composition, source, Young's modulus [GPa]
"AlN (ceramic, substrate ceramic)", lab-measured, 345